KYGeS4 possesses a band gap of around 3.15 eV. How wide is the band gap in Cs2CdGe3Se8? It's approximately 2.49 eV.